Experimental results

formula, source, unit cell
BaTiO3 (cubic perovskite), measured, a = 4.01 Å
HgGa2S4 (I-4), measured, a = 5.5 Å